Laboratory data

| composition | grain-boundary energy [J/m²], experimental |
|---|---|
| Ni (general grain boundary, not twin) | 0.866 |